[measured] Pd0.574Ag0.426 (3p1/2, for Pd): core-level binding energy = 559.8 eV
[measured] Fe2O3 (film, 2p1/2, for Fe): core-level binding energy = 724 eV